As measured, AmI2 is found to have a melting point of 700 °C.